## EuRu4Sb12 (Im-3, filled skutterudite)
Lab-measured results
Curie temperature: 3.3 K

## LaCo2P2 (tetragonal)
Lab-measured results
Curie temperature: 103 K

## GdFeSi (P4/nmm, CeFeSi type)
Lab-measured results
Curie temperature: 130 K

## Gd0.5Sr0.5CoO3 (perovskite, magnetically disordered, phase-separated)
Lab-measured results
Curie temperature: 110 K